Laboratory data

Experiments find that NH4Ga(SO4)2(H2O)12 (alum, from single-crystal elastic constants, 298 K) has a bulk modulus of 15 GPa.

Experiments find that Mo (Im-3m, bcc, adiabatic, 300 K) has a bulk modulus of 262 GPa.